Values from experiment

Experiment gives Si (substitutional, for Au) a defect level below the conduction band of 0.5 eV.
Experiments find that Si (donor, interstitial Cr, for Cr) has a defect level below the conduction band of 0.2 eV.
Experiments find that Ge (for Pd) has a defect level below the conduction band of 0.32 eV.
Experiments find that Si (for vacancy-oxygen pair (A-center)) has a defect level below the conduction band of 0.2 eV.
Experiments find that Ge (donor, for Sb, 298 K) has a defect level below the conduction band of 0.01 eV.
Experiment gives Si (double donor, ionized pair (+/2+), for sulfur pair) a defect level below the conduction band of 0.38 eV.
Experiments find that Si (acceptor, irradiated bulk Si, for vacancy-P pair) has a defect level below the conduction band of 0.44 eV.
Experiments find that GaAs (donor, 0/+, As on Ga site, for As antisite) has a defect level below the conduction band of 0.75 eV.